Reported measurements

[measured] LiH3(SeO3)2: piezoelectric coefficient d26 = -15 pC/N
[measured] SiO2 (quartz, 298 K): piezoelectric coefficient d26 = -4.6 pC/N